Laboratory data

Hf (5s1/2, for Hf) was studied experimentally, and its core-level binding energy equals 65 eV. B (1s, relative to valence band maximum, for B) was studied experimentally, and its core-level binding energy equals 188 eV. Au (4f7/2, relative to Fermi level, for Au, 298 K) was studied experimentally, and its core-level binding energy equals 84 eV. As measured, NaF (film, F 1s, component of SEI layer on hard carbon, before sputtering, for F) is found to have a core-level binding energy of 684.3 eV. As measured, Pb0.98Ga0.02Te (3d3/2, for Te) is found to have a core-level binding energy of 582.7 eV. MoS2 (Mo 3d3/2, MoS2 filler in polyimide composite, for Mo) was studied experimentally, and its core-level binding energy equals 232.2 eV. Bi2O3 (1s, surface oxide on Cu3BiS3, after cleaning, for O) was studied experimentally, and its core-level binding energy equals 529.63 eV. SnO2 (film, 3d5/2, C 1s at 285.0 eV, annealed at 140 C, for Sn) was studied experimentally, and its core-level binding energy equals 487.1 eV. As measured, CuInSe2 (4d5/2, relative to valence band maximum, for In, 298 K) is found to have a core-level binding energy of 17.2 eV. As measured, LiMn2O4 (spinel, Li 1s, referenced to C 1s at 284.5 eV, for Li) is found to have a core-level binding energy of 55 eV. WO3 (film, 4f5/2, in passive film on Ni superalloy, for W) was studied experimentally, and its core-level binding energy equals 37.5 eV. As measured, Co2O3 (2p1/2, for Co) is found to have a core-level binding energy of 794.4 eV. Fe2O3 (maghemite, Fe 2p3/2, nanocrystalline porous pellet, for Fe) was studied experimentally, and its core-level binding energy equals 710.7 eV. As measured, RbMnFe(CN)6 (high-temperature phase, 2p3/2, for Mn) is found to have a core-level binding energy of 641.8 eV. Er (5p, unsplit, for Er) was studied experimentally, and its core-level binding energy equals 29 eV. As measured, PbS (S 2p, C 1s = 285 eV reference, for S) is found to have a core-level binding energy of 161.1 eV.